The band gap in thallium chloride amounts to about 3.2 eV. How wide is the band gap in thallium gallium disulfide (TlGaS2)? It's around 2.45 eV. It takes around 0.9 eV to lift an electron across the band gap of thallium monosulfide. What is the band gap of Zr3Tl? It has none, as it is a metal.